{"formula": "Na2Fe(CN)5NO(H2O)2 (85 to 290 K)", "source": "experimental", "volume thermal expansion coefficient [10⁻⁶/K]": 113.8}
{"formula": "Cd (500 K)", "source": "experimental", "volume thermal expansion coefficient [10⁻⁶/K]": 115.2}
{"formula": "Ca2Al2SiO7 (gehlenite, 300 K)", "source": "experimental", "volume thermal expansion coefficient [10⁻⁶/K]": 24}
{"formula": "K0.883Na0.093Ca0.024Al1.024Si2.976O8 (adularia, 673 K)", "source": "experimental", "volume thermal expansion coefficient [10⁻⁶/K]": 20}
{"formula": "Cs (273 to 296 K)", "source": "experimental", "volume thermal expansion coefficient [10⁻⁶/K]": 291}
{"formula": "FeO (wüstite, mean up to 1000 C, approximate; Fe-deficient sample)", "source": "experimental", "volume thermal expansion coefficient [10⁻⁶/K]": 34}
{"formula": "KCl (298 K)", "source": "experimental", "volume thermal expansion coefficient [10⁻⁶/K]": 114}
{"formula": "CaMg(CO3)2 (dolomite, 298 K)", "source": "experimental", "volume thermal expansion coefficient [10⁻⁶/K]": 27.54}